Ni (calorimetric) | lab-measured | Debye temperature 467 K
Mg (elastic) | lab-measured | Debye temperature 387 K
SnS (elastic) | lab-measured | Debye temperature 198 K
Ge (Fd-3m, diamond, calorimetric, 300 K) | lab-measured | Debye temperature 354 K
Ge (diamond) | lab-measured | Debye temperature 378 K
NaCl (from T^3 law near 0 K, calorimetric) | lab-measured | Debye temperature 320 K
Pr (determined at low temperature) | lab-measured | Debye temperature 152 K
NaF (Fm-3m, rocksalt, low-temperature limit, calorimetric) | lab-measured | Debye temperature 488 K
Lu2AlB6 (Pbam, Y2ReB6 type, calorimetric) | lab-measured | Debye temperature 757 K
La0.75Y0.25 (P63/mmc, dhcp) | lab-measured | Debye temperature 170 K
Ni (fit where heat capacity is half the Dulong-Petit value, calorimetric) | lab-measured | Debye temperature 375 K
Ag (low-temperature limit T to 0, from elastic data, elastic) | lab-measured | Debye temperature 226 K